Reported measurements

## SiO2 (amorphous, silica glass, for Ar, 923 to 1173 K)
Measured results
activation energy of diffusion: 1.2433 eV